Reported measurements

formula, source, formation enthalpy [kJ/mol]
CaAl2Si2O8 (298 K), measured, -4222.5